Ca₂Ge₇O₁₆ is an insulator with a bandgap of about 5.5 eV.

LiNbO₃ possesses a bandgap of 4.0 eV.